According to lab measurements, B (given as specific gravity) has a density of 2.5 g/cm³.